## In0.15Ga0.85As (film, pseudomorphic strained InGaAs, grown on GaAs, with Al0.18Ga0.82As)
Measured results
size of the conduction band offset: 300 meV

## InAs0.35P0.65 (film, strained quantum well, with InP)
Measured results
size of the conduction band offset: 135 meV

## GaAs (film, lattice-matched, from fitting well depth to intersubband spectrum, with Ga0.5In0.5P, Ga0.5In0.5P's edge is higher, 20 K)
Measured results
size of the conduction band offset: 221 meV

## Al0.15In0.85P (film, strained superlattice, with InP)
Measured results
size of the conduction band offset: 260 meV